Measured properties

| compound | refractive index, experimental |
|---|---|
| (UO2)2H2(SO4)3(H2O)5 (at 589 nm, least principal value) | 1.6 |
| LaB3O6 (at 589 nm, least principal value) | 1.7 |